Experimental results

- Pb2Ag3Sb3S8 (P21/c, at 400 nm, diaphorite, R1, polished section of natural mineral): reflectance (measured) 41.2 %
- Pt (at 257 nm): reflectance (measured) 37 %